Measured properties

Task: give the experimental result for U5Ni4Pd (Fd-3m, NaTl type).
Answer: unit cell a = 6.316 Å

Task: give the experimental result for NaBSi3O8 (reedmergnerite).
Answer: unit cell a = 7.21 Å, b = 7.44 Å, c = 6.81 Å

Q: What unit cell has been measured for Sn (tetragonal, 298 K)?
A: a = 5.82 Å, c = 3.17 Å.

Q: What unit cell has been measured for Na2Si22O41(OH)8(H2O)6 (kenyaite)?
A: a = 7.79 Å, b = 19.72 Å, c = 7.3 Å.

Task: give the experimental result for CdI2 (P-3m1, CdI2 type).
Answer: unit cell c = 6.84 Å

Q: What unit cell has been measured for SrAg2Ge2 (I4/mmm, ThCr2Si2 type)?
A: a = 4.45 Å, c = 10.85 Å.

Q: What unit cell has been measured for Cs4Ce3(SO4)8(H2O)15?
A: a = 9.6 Å, b = 5.5 Å, c = 24.4 Å.

Task: give the experimental result for HBr (disordered face-centred orthorhombic, Bbcm, deuterated (DBr), 107 K).
Answer: unit cell a = 5.559 Å, b = 5.649 Å, c = 6.12 Å

Task: give the experimental result for Tm (cph).
Answer: unit cell a = 3.54 Å

Q: What unit cell has been measured for CdNd2S4 (trigonal)?
A: a = 4.6 Å, c = 8 Å.

Task: give the experimental result for Fe1.7Ge (P63/mmc, Ni2In type).
Answer: unit cell a = 4.017 Å, c = 5.004 Å

Q: What unit cell has been measured for Pt (Fm-3m, fcc, 300 K)?
A: a = 3.93 Å.

Q: What unit cell has been measured for Sn3O(OH)2Cl2 (abhurite)?
A: a = 10.017 Å, c = 44.014 Å.

Q: What unit cell has been measured for Nb0.752Rh0.248 (Pm-3n, A15)?
A: a = 5.12 Å.

Task: give the experimental result for TbMnO3 (orthorhombic perovskite).
Answer: unit cell a = 5.293 Å, b = 5.838 Å, c = 7.403 Å

Task: give the experimental result for GdPdP (P63/mmc, Ni2In type).
Answer: unit cell a = 4.179 Å, c = 7.507 Å

Task: give the experimental result for K3Li2Nb5O15 (K2O:Li2O:Nb2O5 = 31:26:43 mol%).
Answer: unit cell a = 12.583 Å, c = 4.041 Å

Q: What unit cell has been measured for YP5O14 (type II)?
A: a = 12.87 Å, b = 12.76 Å, c = 12.43 Å.

Task: give the experimental result for Be3Al2Si6O18 (beryl).
Answer: unit cell a = 9.209 Å, c = 9.19 Å

Q: What unit cell has been measured for CuAlSe2 (I-42d, chalcopyrite, 300 K)?
A: a = 5.6 Å.

Q: What unit cell has been measured for HgV2O6 (low-temperature form)?
A: a = 9.58 Å, b = 3.644 Å, c = 6.655 Å.

Q: What unit cell has been measured for NaTbSe2 (R-3m, NaFeO2 type)?
A: a = 4.142 Å, c = 20.8 Å.

Task: give the experimental result for CsSO3F (tetragonal).
Answer: unit cell a = 5.622 Å

Task: give the experimental result for Al2Si2O5(OH)4(H2O)2 (endellite).
Answer: unit cell a = 5.14 Å, b = 8.9 Å, c = 20.7 Å

Task: give the experimental result for La0.6Lu2.1Sm0.3Ga0.9Fe4.1O12 (Ia-3d, film, garnet).
Answer: unit cell a = 12.383 Å

Q: What unit cell has been measured for ThSiO4 (thorite)?
A: a = 7.12 Å, c = 6.32 Å.

Task: give the experimental result for InPS4 (tetragonal).
Answer: unit cell a = 5.59 Å

Task: give the experimental result for ZnGeAs2 (I-42d, chalcopyrite, 298 K).
Answer: unit cell a = 5.672 Å, c = 11.153 Å

Q: What unit cell has been measured for TmTe (Fm-3m, NaCl structure)?
A: a = 6.33 Å.

Q: What unit cell has been measured for (NH4)4(H2B2P4O16) (tetragonal)?
A: a = 7.239 Å, c = 14.87 Å.

Task: give the experimental result for KAlSiO4 (P63, kaliophilite).
Answer: unit cell a = 27.011 Å, c = 8.557 Å

Q: What unit cell has been measured for Nb0.755Al0.245 (Pm-3n, A15)?
A: a = 5.184 Å.